composition & method & linear thermal expansion coefficient [10⁻⁶/K] \\
\hline
Al (99.996% purity, 293 to 373 K) & experiment & 23.6 \\
Mn3Cu0.53Ge0.47N (298 K) & experiment & -16 \\
Ti3SiC2 (polycrystal, 312 MAX phase) & experiment & 9.1 \\
Ga (along c) & experiment & 16.5 \\
Pu (400 to 470 K) & experiment & 33.9 \\
Ag (293 K) & experiment & 18.4 \\
NbC0.47 (hexagonal, 298 to 1273 K) & experiment & 7.81 \\
Zn (P63/mmc, hcp, 273 to 373 K) & experiment & 26.28 \\
Al (polycrystal, 99% pure, annealed) & experiment & 25.6 \\
Ta (220 K) & experiment & 5.94 \\
Nb (2000 K) & experiment & 9.8 \\
U (alpha, orthorhombic, along b, 273 to 935 K) & experiment & -8.7 \\
Ti & experiment & 9 \\
Ta (298 to 373 K) & experiment & 6.5 \\
AlN (ceramic, purity above 97%, mean) & experiment & 5.1 \\
Be (grade I-70A) & experiment & 11.3 \\